As measured, ZnTe (200 K) is found to have a linear thermal expansion coefficient of 7.58 10⁻⁶/K.